In the laboratory, Fe9O3(Si6O17)(OH)5 (P21/c, deerite, vs alpha-Fe; Fe2+ doublet with splitting 2.89; natural sample, minor Mg, Al, for Fe, 295 K) shows an isomer shift of 1.12 mm/s.
In the laboratory, SnF2 (relative to SnO2, for Sn) shows an isomer shift of 3.7 mm/s.
In the laboratory, Cu2ZnSnSe4 (relative to BaSnO3 source, for Sn) shows an isomer shift of 1.67 mm/s.
According to lab measurements, Sb2O5 (centre shift relative to SnO2 or CaSnO3 source, source and absorber both at 80 K, for Sb, 80 K) has an isomer shift of 1.2 mm/s.
According to lab measurements, Li0.5Mg0.15Cr1.25Fe1.15O4 (ceramic, spinel, against alpha-Fe, tetrahedral A site, for Fe, 77 K) has an isomer shift of 0.42 mm/s.
In the laboratory, Ba1.16Fe2.32Ti5.68O16 (I4/m, ceramic, hollandite, relative to metallic iron; Fe3+ doublet 2 (37%), for Fe, 300 K) shows an isomer shift of 0.494 mm/s.
According to lab measurements, Gd2In (dilute 119Sn impurity in host; relative to room-temperature CaSnO3 source, for Sn, 5 K) has an isomer shift of 1.95 mm/s.
According to lab measurements, FeSO4 (relative to Fe metal, for Fe) has an isomer shift of 1.25 mm/s.
According to lab measurements, CaLaBaCu2.79Fe0.21O7 (P4/mmm, relative to metallic Fe at RT; doublet B, Fe at Cu(1) site, fivefold pyramidal oxygen coordination, for Fe, 298 K) has an isomer shift of 0.142 mm/s.
In the laboratory, Tl2Ca2Ba2(Cu0.98Fe0.02)3O10 (powder, 2223, tetragonal, relative to α-Fe; doublet 1, 52% area, for Fe, 298 K) shows an isomer shift of 0.053 mm/s.
According to lab measurements, FeOOH (lepidocrocite, relative to Fe metal, for Fe, 77 K) has an isomer shift of 0.48 mm/s.
According to lab measurements, K4Os(CN)6 (189Os 69.6 keV transition, relative to 189Ir metal source, for Os) has an isomer shift of 0.026 mm/s.
In the laboratory, OsO2 (189Os 69.6 keV transition, relative to 189Ir metal source, for Os) shows an isomer shift of 0.035 mm/s.
According to lab measurements, TmFe4B (against alpha-Fe, 2d+2c sites, 3 B neighbours, for Fe, 300 K) has an isomer shift of -0.3 mm/s.
According to lab measurements, SbCl3 (relative to 121Sb in SnO2, for Sb, 77 K) has an isomer shift of -13.8 mm/s.
According to lab measurements, I2 (relative to ZnTe, 129I centre shift, for I) has an isomer shift of 0.83 mm/s.